According to lab measurements, NH4H2PO4 (at 589 nm, greatest principal value) has a refractive index of 1.5241.

In the laboratory, Zn2AsO4(OH) (at 589 nm, greatest principal value) shows a refractive index of 1.773.

In the laboratory, Fe2SiO4 (Pnma, at 589 nm, fayalite, least principal value) shows a refractive index of 1.835.

In the laboratory, BP (at 496 nm, 298 K) shows a refractive index of 3.3.

According to lab measurements, SiO2 (at 589 nm, low tridymite (orthorhombic), middle principal value) has a refractive index of 1.469.

In the laboratory, MgSO4(H2O)6 (C2/c, at 589 nm, hexahydrite, least principal value, 298 K) shows a refractive index of 1.426.

According to lab measurements, FeWO4 (P2/c, at 589 nm, ferberite, middle principal value) has a refractive index of 2.4.

According to lab measurements, Pb (at 206 nm) has a refractive index of 0.708.

According to lab measurements, Zn4Si2O7(OH)2(H2O) (at 589 nm, hemimorphite, least principal value) has a refractive index of 1.61.

According to lab measurements, LiSrAlF6 (Cr-doped) has a refractive index of 1.41.

In the laboratory, CeO2 (at 800 nm) shows a refractive index of 2.404.

In the laboratory, CaF2 (film, at 550 nm) shows a refractive index of 1.43.

In the laboratory, Y3Al5O12 (garnet, doped with 1.0 wt% Nd3+, 298 K) shows a refractive index of 1.82.

According to lab measurements, Mg9(SiO4)4F2 (at 589 nm, clinohumite, least principal value) has a refractive index of 1.633.

In the laboratory, ZnSO4(H2O)7 (at 589 nm, goslarite, single value) shows a refractive index of 1.4801.

In the laboratory, C (Fd-3m, at 550 nm, diamond, 298 K) shows a refractive index of 2.42.

According to lab measurements, Al (film, at 436 nm, evaporated) has a refractive index of 0.47.

According to lab measurements, KSc(SO4)2 (at 589 nm, crystals regarded as uniaxial positive, in the basal plane) has a refractive index of 1.528.

In the laboratory, Pt (film, at 431 nm, fired-on layer) shows a refractive index of 1.41.

In the laboratory, RbAl(SO4)2(H2O)12 (at 656.3 nm, alum) shows a refractive index of 1.4542.

According to lab measurements, Ba2MgCl6 (at 589 nm, least principal value) has a refractive index of 1.718.

In the laboratory, K2Fe(SO4)2(H2O)6 (at 671 nm, least principal value) shows a refractive index of 1.4731.

In the laboratory, K2SeO4 (at 589 nm, orthorhombic, middle principal value, 298 K) shows a refractive index of 1.539.

According to lab measurements, LiNbO3 (at 1064 nm, along c) has a refractive index of 2.156.